Reported measurements

Experiment gives Mn0.1Fe2.9O4 (295 K) a magnetic anisotropy constant of -0.013 MJ/m³.
Experiment gives Fe0.2Co0.15Ni0.65 (293 K) a magnetic anisotropy constant of 0.0009 MJ/m³.
Experiment gives Fe (Im-3m, powder, α, bcc, magnetocrystalline) a magnetic anisotropy constant of 0.044 MJ/m³.
Experiments find that Co (K1, 298 K) has a magnetic anisotropy constant of 0.43 MJ/m³.